MgF2 (film, nominal value) by measurement -> refractive index 1.38